Reported measurements

composition & method & Debye temperature [K] \\
\hline
Mg2Pb & experiment & 274 \\
As (Debye fit near T/theta = 0.3, calorimetric) & experiment & 275 \\
BiCuSeO (elastic) & experiment & 243 \\
Ba8Zn7.7Ge38.3 (calorimetric) & experiment & 225 \\